calcium difluoride (CaF2)
Gap: 12.0 eV

lithium fluoride
Gap: 13.7 eV

zinc hydroxyfluoride (Zn(OH)F)
Gap: 3.6 eV

caesium fluoride
Gap: 9.9 eV